Measured properties

| compound | Curie temperature [K], experimental |
|---|---|
| Fe(ReO4)2 (P-3m1) | 8.5 |
| YFe2 (cubic) | 542 |
| Y3Co5Ni8B2 | 241 |
| Y1.2Ce0.8Fe17 (rhombohedral) | 253 |